## Cu2O (Pn-3m, film, cuprite, transmittance)
Lab-measured results
optical gap: 2.2 eV

## Cr2O3 (film, indirect, CVD film annealed at 400 C, optical transmission)
Lab-measured results
optical gap: 2.95 eV

## CdS (film, annealed at 200 °C)
Lab-measured results
optical gap: 2.44 eV

## InAs (optical, 300 K)
Lab-measured results
optical gap: 0.36 eV

## CdS (film, In-doped, spray-deposited at 355 C)
Lab-measured results
optical gap: 2.42 eV

## ZrSe3 (ZrSe3 type, indirect exciton gap, optical absorption)
Lab-measured results
optical gap: 1.53 eV

## EuS (absorption edge, Eu 4f to 5d, 300 K)
Lab-measured results
optical gap: 1.64 eV

## ZnSe (film, buffer layer in solar cell, from quantum efficiency edge, quantum efficiency)
Lab-measured results
optical gap: 2.67 eV

## In2O3 (film, thermally evaporated, undoped)
Lab-measured results
optical gap: 3.56 eV

## Cr2O3 (R-3c, corundum, O 2p to Cr 3d charge transfer, reflectance spectra)
Lab-measured results
optical gap: 3.3 eV

## CdTe (F-43m, film, zincblende, direct allowed, flash evaporated, substrate at 175 C, Tauc plot)
Lab-measured results
optical gap: 1.49 eV

## Si (amorphous, film, reported values vary widely with film preparation)
Lab-measured results
optical gap: 1.6 eV